compound & method & unit cell \\
\hline
Nb3.6Fe2.4O (Fd-3m, eta (filled Ti2Ni type)) & experiment & a = 11.23 Å \\
RbYbO2 (R-3m, α-NaFeO2 type) & experiment & c = 19.2 Å \\